Reported measurements

composition	monoclinic angle β (measured) [°]
Ni3Sn4	105.25